Laboratory data

Experiments find that Nb0.489Zr0.396Mo0.115 (Im-3m, polycrystal, bcc β solid solution, quenched) has a superconducting temperature of 8.8 K.
Experiments find that Bi2Sr2Ca2Cu3O10 (Bi-2223, nominal formula) has a superconducting temperature of 110 K.
Experiments find that Ta has a superconducting temperature of 4.45 K.
Experiments find that Bi2Sr2CaCu2O8 (Bi-2212, onset, after cycling to 850 C in air) has a superconducting temperature of 77 K.
Experiment gives In (zero field) a superconducting temperature of 3.41 K.
Experiment gives NbSi2 a superconducting temperature of 0.13 K.
Experiment gives Bi2Sr2CaCu2O8 (Bi2212, photoemission sample) a superconducting temperature of 79 K.
Experiments find that Y2C2I2 (layered carbide halide) has a superconducting temperature of 9.97 K.
Experiments find that Ti0.023Ta0.977 (polycrystal, β, homogenized and cold-worked) has a superconducting temperature of 4.9 K.
Experiments find that Na0.25K0.45Ba3Bi4O12 (Im-3m, A-site ordered double perovskite, approximate) has a superconducting temperature of 27 K.
Experiment gives Bi2Sr1.3La0.7CuO6 (underdoped, p about 0.123) a superconducting temperature of 18.5 K.
Experiments find that CoSi2 (approximate, ion-implanted 1 um wide wire buried in Si) has a superconducting temperature of 1.3 K.
Experiments find that Zr (ω, retained after high-pressure transformation) has a superconducting temperature of 0.65 K.
Experiments find that La1.85Sr0.15CuO4 (K2NiF4 type) has a superconducting temperature of 39 K.
Experiments find that La (fcc) has a superconducting temperature of 5.9 K.
Experiments find that YBa2Cu3O6.87 (ceramic, orthorhombic, end of resistive transition) has a superconducting temperature of 88 K.
Experiment gives Y0.2Ho0.2Er0.2Tm0.2Yb0.2Ba2Cu3O7 (polycrystal, oxygen content 7-δ, nominal composition) a superconducting temperature of 92 K.
Experiments find that TaN (Fm-3m, film, B1) has a superconducting temperature of 4.84 K.
Experiments find that YBa2Cu3O7 (orthorhombic, transition midpoint, nominal composition, oxygen content 7-delta) has a superconducting temperature of 91.6 K.
Experiment gives La1.85Sr0.15Cu0.99Hg0.01O4 (onset, oxygen content 4-y) a superconducting temperature of 37 K.
Experiments find that Nb0.058Mo0.346Re0.139Ru0.380Rh0.077 (hcp) has a superconducting temperature of 7.54 K.
Experiments find that Cu50Sn50 (amorphous, metallic glass) has a superconducting temperature of 3.01 K.
Experiments find that NbPRh (C37 (Co2Si type)) has a superconducting temperature of 4.08 K.
Experiment gives ErRh4B4 (upper transition) a superconducting temperature of 8.5 K.
Experiment gives Nd1.2Ba1.8Cu3O7.10 (tetragonal 1-2-3, onset) a superconducting temperature of 54 K.
Experiments find that TlSr2CaCu2O7 (Tl-1212, after reducing oxygen content by about 0.08 per formula unit; nonsuperconducting when overdoped) has a superconducting temperature of 68 K.
Experiments find that PbMo5.4Nb0.6S8 (nominal composition, Nb site uncertain) has a superconducting temperature of 14.2 K.
Experiment gives Sn a superconducting temperature of 3.9 K.
Experiment gives (Cu0.5C0.5)Ba2Ca2Cu3O8.5 (after heat treatment in reducing atmosphere, oxygen content 8.5+delta) a superconducting temperature of 120 K.
Experiments find that Nb0.9505Ga0.0495 (polycrystal, Nb-base solid solution, drawn wire, 3.76 wt.% Ga) has a superconducting temperature of 8.6 K.
Experiments find that BaPb0.75Bi0.25O3 (ceramic, approximate, zero resistance) has a superconducting temperature of 12 K.
Experiments find that TlBa2Ca2Cu3O9 (film, Tl-1223, zero resistance) has a superconducting temperature of 103 K.